## Sr6Ga5N (trigonal, calculated from X-ray cell)
Lab-measured results
density: 4.4 g/cm³

## BaFe12O19 (M-type hexagonal ferrite)
Lab-measured results
density: 5.28 g/cm³

## Ba3BP3O12 (Eu-doped)
Lab-measured results
density: 4.17 g/cm³

## Mg (polycrystal, hot-extruded, 0.05% porosity)
Lab-measured results
density: 1.739 g/cm³

## TlSCN (293 K)
Lab-measured results
density: 4.956 g/cm³

## MgCO3 (magnesite)
Lab-measured results
density: 2.958 g/cm³

## TaC (298 K)
Lab-measured results
density: 14.3 g/cm³

## Na12Mg7(SO4)13(H2O)15 (R-3, löweite, calculated from X-ray cell)
Lab-measured results
density: 2.364 g/cm³

## Ga2S3 (β, wurtzite, calculated from unit cell)
Lab-measured results
density: 3.67 g/cm³

## La2O3 (theoretical full density)
Lab-measured results
density: 6.51 g/cm³

## CaCl2 (Pnnm, orthorhombic)
Lab-measured results
density: 2.22 g/cm³

## MnO(OH) (groutite, measured specific gravity)
Lab-measured results
density: 4.144 g/cm³

## MgB3O3(OH)5(H2O)5 (P21/c, inderite, measured specific gravity)
Lab-measured results
density: 1.8 g/cm³

## Zn2Ti18S32 (cubic face-centered)
Lab-measured results
density: 3.51 g/cm³

## Ta2GaC
Lab-measured results
density: 13.01 g/cm³

## MgCaSiO4 (Pnma, olivine)
Lab-measured results
density: 3.038 g/cm³